- Sb (M4 (3d3/2), for Sb): core-level binding energy (experimental) 537 eV
- Yb (4d5/2, for Yb): core-level binding energy (experimental) 182 eV
- Dy (4d, for Dy): core-level binding energy (experimental) 153.6 eV
- Yb (4p3/2, for Yb): core-level binding energy (experimental) 346 eV
- ZrO2 (1s, for O): core-level binding energy (experimental) 529.9 eV
- K2PdCl6 (3d5/2, for Pd): core-level binding energy (experimental) 340.3 eV
- Ba3(ReO5)2 (4f7/2, for Re): core-level binding energy (experimental) 46.6 eV
- Na2O (Na 2s, for Na): core-level binding energy (experimental) 64 eV
- LiBF4 (F 1s, for F): core-level binding energy (experimental) 688.2 eV
- Ba2PrBiO6 (polycrystal, Pr 3d, main Pr3+ peak, approximate, for Pr): core-level binding energy (experimental) 933 eV
- YBa2Cu3O6.8 (polycrystal, 1s, relative to Fermi level, approximate, for O): core-level binding energy (experimental) 528 eV
- K2PtCl6 (3s, charging-corrected, relative to vacuum, for K): core-level binding energy (experimental) 38.3 eV